Laboratory data

By experiment, one obtains for Ba3Al3P5 (R-3c, Al2-P2 bond, for Al-P) a bond length of 2.364 Å.
Measurements on Ni63Nb37 (amorphous, for Nb-Nb) yield a bond length of 3.06 Å.
By experiment, one obtains for Ca (fcc, for Ca-Ca) a bond length of 3.946 Å.
Measurements on Al (Fm-3m, fcc (A1), for Al-Al) yield a bond length of 2.858 Å.
By experiment, one obtains for Cd (hexagonal, for Cd-Cd, 293 K) a bond length of 2.979 Å.
Measurements on BaZnSiO4 (P6322, hexagonal, mean for nine-coordinated Ba(2) site, for Ba-O) yield a bond length of 2.94 Å.
By experiment, one obtains for Th(NO3)4(H2O)5 (water 3, H1, for O-H) a bond length of 0.95 Å.
By experiment, one obtains for HgKSbS3 (C2/c, for Hg-S) a bond length of 2.44 Å.